Experimental results

CdCNi3 (cubic anti-perovskite, approximate) was studied experimentally, and its superconducting temperature equals 3 K.

HgBa2Ca2Cu3O9 (P4/mmm, Hg1223, oxygen content 9-δ, δ not stated; ambient pressure) was studied experimentally, and its superconducting temperature equals 134 K.

As measured, SrTiO3 (1e+18 carriers per cm³, electron-doped, lowest doping studied) is found to have a superconducting temperature of 0.05 K.

Yb1.2Mo6Se8 (Chevrel phase, rhombohedral) was studied experimentally, and its superconducting temperature equals 5.8 K.

Ir0.37Nb0.63 (P42/mnm, D8b) was studied experimentally, and its superconducting temperature equals 2.3 K.

K2Mo15Se19 was studied experimentally, and its superconducting temperature equals 2.5 K.

As measured, HgBa2Ca3Cu4O10 (Hg-1234, onset, annealed in 2000 bar oxygen at 300 C, optimally doped) is found to have a superconducting temperature of 125 K.

Bi2Sr2CaCu2O8 (approximate, nominal composition) was studied experimentally, and its superconducting temperature equals 90 K.

As measured, Tl2Ba2CaCu2O8 (annealed under oxygen) is found to have a superconducting temperature of 107 K.

TlLaSrCuO5 was studied experimentally, and its superconducting temperature equals 37 K.

CeCu2Si2 (zero magnetic field) was studied experimentally, and its superconducting temperature equals 0.51 K.

As measured, SrTiO3 (needs carrier doping) is found to have a superconducting temperature of 0.3 K.

YBa2Cu4O8 (124) was studied experimentally, and its superconducting temperature equals 82 K.

As measured, GeZr3 (PTi3 type) is found to have a superconducting temperature of 0.4 K.

Zr0.75Sc0.25P1.25Se0.75 (polycrystal) was studied experimentally, and its superconducting temperature equals 7.6 K.

Tl2Ba2Ca2Cu3O10 (nominal oxygen) was studied experimentally, and its superconducting temperature equals 125 K.

As measured, Nb0.29Re0.71 (I-43m, α-Mn type) is found to have a superconducting temperature of 5.6 K.

As measured, YBa2Cu3O7 (orthorhombic) is found to have a superconducting temperature of 92 K.

NbN0.91 was studied experimentally, and its superconducting temperature equals 16 K.

As measured, Nb0.247Ti0.75 (Im-3m, β (bcc)) is found to have a superconducting temperature of 7.2 K.

La1.7Ho0.1Sr0.2CuO4 (onset, oxygen content 4-y) was studied experimentally, and its superconducting temperature equals 33 K.

As measured, Tl1.17Ca0.83Ba2Cu2O6.75 (1212) is found to have a superconducting temperature of 103 K.

Nb0.50Ti0.50N0.77C0.081 (Fm-3m, B1 (NaCl), onset; metal ratio nominal, N and C contents analysed) was studied experimentally, and its superconducting temperature equals 18 K.

Ti65Nb30Ta5 (polycrystal, recrystallized 875 C, then cold drawn wire) was studied experimentally, and its superconducting temperature equals 8.9 K.

HgBa2Ca4Cu5O13 (Hg-1245, highest reported, optimized doping, nominal oxygen content) was studied experimentally, and its superconducting temperature equals 110 K.

UNi2Al3 (hexagonal) was studied experimentally, and its superconducting temperature equals 1.2 K.

As measured, Pr0.89LaCe0.11CuO4 (oxygen-reduced crystal) is found to have a superconducting temperature of 26 K.

As measured, YBa2Cu3O7 is found to have a superconducting temperature of 94 K.

Ge2La was studied experimentally, and its superconducting temperature equals 2.2 K.

As measured, MoN is found to have a superconducting temperature of 15 K.

As measured, NbN (zero field) is found to have a superconducting temperature of 17 K.

HgBa2CaCu2O6 (film) was studied experimentally, and its superconducting temperature equals 121 K.